Reported measurements

## BaS (Fm-3m, rock salt, indirect)
Experimental results
band gap: 3.8 eV

## CdTe (film, Zn-doped, sintered screen-printed layer)
Experimental results
band gap: 1.4 eV

## SiC (α, 300 K)
Experimental results
band gap: 3.1 eV

## AgInS2 (chalcopyrite, direct, unpolarised light, photoconductivity, 300 K)
Experimental results
band gap: 1.9 eV

## InAs (F-43m, zincblende, 300 K)
Experimental results
band gap: 0.4 eV

## CdSe (hexagonal, A valence band)
Experimental results
band gap: 1.8 eV

## Ga0.8Al0.2As (film)
Experimental results
band gap: 1.7 eV

## SrSe (Fm-3m, NaCl structure, indirect, X-Gamma, 2 K)
Experimental results
band gap: 3.8 eV

## FeAs2 (Pnnm, marcasite)
Experimental results
band gap: 0.2 eV

## K10Zn4Ge4S17 (cubic)
Experimental results
band gap: 3.3 eV

## SiC (F-43m, cubic, indirect, optical absorption, 4.2 K)
Experimental results
band gap: 2.4 eV

## InN (F-43m, zincblende, direct)
Experimental results
band gap: 0.6 eV

## CdO (low-temperature data where available)
Experimental results
band gap: 0.8 eV

## PbS (direct, bulk)
Experimental results
band gap: 0.4 eV

## AlAs (0 K value from Varshni fit to temperature dependence, 0 K)
Experimental results
band gap: 2.2 eV

## Ga2O3 (α, approximate)
Experimental results
band gap: 5.2 eV

## InAs (Varshni fit value at 0 K, 0 K)
Experimental results
band gap: 0.4 eV

## PtS (thermal gap)
Experimental results
band gap: 0.6 eV

## (Al0.08Ga0.92)0.5In0.5P (direct)
Experimental results
band gap: 2.0 eV

## Cs2AgBiCl6 (Fm-3m, powder, elpasolite (double perovskite), indirect)
Experimental results
band gap: 2.8 eV

## C (Fd-3m, diamond, approximate value, 298 K)
Experimental results
band gap: 5.5 eV

## BaSnO3 (perovskite, approximate)
Experimental results
band gap: 3.0 eV

## ZnTe (cubic (Td), direct)
Experimental results
band gap: 2.4 eV

## Si (diamond cubic, 300 K)
Experimental results
band gap: 1.1 eV